Measurements on Mg1.8Fe0.2SiO4 (Pnma, olivine, 300 K) yield a density of 3.4 g/cm³.
By experiment, one obtains for Pd3Si a density of 10 g/cm³.
Measurements on YSBr (Pmmn, FeOCl type) yield a density of 3.8 g/cm³.
Measurements on NaMgF3 (Pnma, neighborite, measured specific gravity) yield a density of 3 g/cm³.
Measurements on Au (specific gravity at 60/60 F) yield a density of 19 g/cm³.
By experiment, one obtains for CaNaBeSi2O6F (leucophanite) a density of 2.9 g/cm³.
Measurements on MgAl2O4 yield a density of 3.6 g/cm³.
Measurements on PbAs2S4 (sartorite) yield a density of 5.1 g/cm³.
Measurements on Cs2Mn3S4 (Ibam, orthorhombic) yield a density of 3.8 g/cm³.
Measurements on CaSiO3 (wollastonite) yield a density of 2.9 g/cm³.
Measurements on Ca3Cr2Si3O12 (Ia-3d, uvarovite garnet, natural mineral, specific gravity) yield a density of 3.8 g/cm³.
Measurements on Al (Fm-3m, fcc) yield a density of 2.7 g/cm³.
Measurements on Na2MoTe4O12 (C2/c, calculated from X-ray cell) yield a density of 5.1 g/cm³.
Measurements on Al4CoLa (Pmma, orthorhombic) yield a density of 4.6 g/cm³.
By experiment, one obtains for Cr2O3 (hexagonal) a density of 5.2 g/cm³.
By experiment, one obtains for Al6(SeO3)3(SiO3(OH))(OH)9(H2O)10 (petermegawite) a density of 2.3 g/cm³.